Reported measurements

[lab-measured] LaCrO3 (powder, hexagonal cell): unit cell = a = 5.533 Å
[lab-measured] NiAs (P63/mmc, NiAs type): unit cell = a = 3.6 Å, c = 5 Å
[lab-measured] Tm2O3 (Ia-3, Mn2O3 type): unit cell = a = 10.5 Å
[lab-measured] NaPrF4 (P-6, hexagonal, low-temperature): unit cell = a = 6.123 Å, c = 3.743 Å
[lab-measured] Ti2Fe0.91Ir3.09B3 (298 K): unit cell = a = 8.618 Å, b = 14.975 Å, c = 3.221 Å
[lab-measured] Ir0.37Nb0.63 (P42/mnm, D8b): unit cell = a = 9.86 Å, c = 5.06 Å
[lab-measured] La2O2S (hexagonal): unit cell = a = 4.051 Å, c = 6.943 Å
[lab-measured] GaNH4(SO4)2(H2O)12 (Pa-3, alum): unit cell = a = 12.268 Å
[lab-measured] EuB6 (polycrystal): unit cell = a = 4.179 Å
[lab-measured] SiO2 (quartz, natural crystal, 298 K): unit cell = a = 4.913 Å, c = 5.405 Å
[lab-measured] Cs2ZrCl6 (Fm-3m, cubic): unit cell = a = 10.407 Å
[lab-measured] LiNH2 (tetragonal): unit cell = a = 5.016 Å, c = 10.22 Å
[lab-measured] Sr(Ni0.33Nb0.67)O3 (hexagonal ordered perovskite, Ba(Sr0.33Ta0.67)O3 structure): unit cell = a = 5.64 Å, c = 6.9 Å
[lab-measured] CeEr4S7 (monoclinic Y5S7 type): unit cell = a = 12.814 Å, b = 3.824 Å, c = 11.58 Å
[lab-measured] Tm3Ni11Ge4 (Sc3Ni11Si4 type): unit cell = a = 8.279 Å, c = 8.69 Å
[lab-measured] Na2NiCrF7 (powder, orthorhombic weberite type, 298 K): unit cell = a = 7.183 Å, b = 10.224 Å, c = 7.414 Å